- Gd3Ga5O12 (garnet): density (lab-measured) 7 g/cm³